Laboratory data

Rb2VF6 (approximate value, for V, 295 K) | measured | effective paramagnetic moment 1.7 μB
Ho2NiB10 (Pbam, for Ho) | measured | effective paramagnetic moment 9.16 μB